Reported measurements

| compound | magnetic order, experimental |
|---|---|
| FeGe2 (I4/mcm) | antiferromagnetic |
| GdCo2B2 (polycrystal, low field up to 0.2 T) | antiferromagnetic |
| Ag2NiCrF7 | ferrimagnetic |
| Fe3Pt (Pm-3m, L1_2, partially ordered, S = 0.57 to 0.88) | ferromagnetic |
| DyAl (noncollinear, metamagnetic in applied field) | antiferromagnetic |
| TlMnCl3 (G-type, canted below 108 K) | antiferromagnetic |
| Pr0.5Ca0.5MnO3 (CE-type, charge-ordered, zero field) | antiferromagnetic |
| Mn5Ge2 (κ, low-temperature phase) | ferrimagnetic |